Reported measurements

Ag (for Cd, 865 to 1210 K) | lab-measured | diffusion prefactor D0 0.441 cm²/s
Ni (for S, 1073 to 1498 K) | lab-measured | diffusion prefactor D0 1.4 cm²/s